Task: give the experimental result for Bi (293 K).
Answer: Young's modulus 31.4 GPa

Task: give the experimental result for Fe (whisker, along its length).
Answer: Young's modulus 200 GPa

Task: give the experimental result for TiB2 (hexagonal).
Answer: Young's modulus 529 GPa

Task: give the experimental result for Si (film, polycrystalline LPCVD film, as deposited at 620 C).
Answer: Young's modulus 159 GPa